Laboratory data

Experiment gives HgCl2 (298 K) a formation enthalpy of -230.3 kJ/mol.
Experiment gives Na2WO4(H2O)2 a formation enthalpy of -2140 kJ/mol.
Experiments find that K2PtBr6 (298 K) has a formation enthalpy of -1033.4 kJ/mol.
Experiments find that Nb2C (298 K) has a formation enthalpy of -185.8 kJ/mol.
Experiment gives HgO (298 K) a formation enthalpy of -90.21 kJ/mol.
Experiment gives CrS (C2/c, monoclinic, 298 K) a formation enthalpy of -155.65 kJ/mol.
Experiments find that TiNi (Pm-3m, B2) has a formation enthalpy of -68 kJ/mol.
Experiment gives NiCO3 (rhomb, 298 K) a formation enthalpy of -689 kJ/mol.
Experiments find that AgO has a formation enthalpy of -12 kJ/mol.
Experiments find that BaWO4 (tetragonal) has a formation enthalpy of -1634 kJ/mol.
Experiment gives CaS (oldhamite, 298.15 K) a formation enthalpy of -478.6 kJ/mol.
Experiment gives Ca2MgSi2O7 (P-421m, akermanite, 298 K) a formation enthalpy of -3865.6 kJ/mol.
Experiments find that CuCl (cubic, 298 K) has a formation enthalpy of -136 kJ/mol.
Experiments find that Fe(OH)2 (trigonal) has a formation enthalpy of -574 kJ/mol.
Experiment gives RbCl (Fm-3m, B1, 298.15 K) a formation enthalpy of -435.4 kJ/mol.
Experiment gives SnCl2 (298 K) a formation enthalpy of -325 kJ/mol.